Experimental results

FeUO4 was studied experimentally, and its Néel temperature equals 55 K.
As measured, BaCr2S4 (hexagonal) is found to have a Néel temperature of 68 K.
As measured, CoCl2 (hexagonal layer magnetic ion lattice) is found to have a Néel temperature of 25 K.
Nd was studied experimentally, and its Néel temperature equals 19.9 K.
La2CoO4 was studied experimentally, and its Néel temperature equals 275 K.
As measured, HoIn3 is found to have a Néel temperature of 11.5 K.
MnTe (hexagonal layers of Mn ions) was studied experimentally, and its Néel temperature equals 307 K.
EuTiO3 (film, epitaxial on SrTiO3, post-annealed to bulk lattice constant) was studied experimentally, and its Néel temperature equals 5.1 K.
Nd2NiB10 (Pbam) was studied experimentally, and its Néel temperature equals 9 K.
CePd2Sn2 was studied experimentally, and its Néel temperature equals 0.5 K.
As measured, PrBa2Cu3O6.4 (ceramic, tetragonal, ordering of Pr sublattice) is found to have a Néel temperature of 9.5 K.
CaCrO3 (perovskite) was studied experimentally, and its Néel temperature equals 90 K.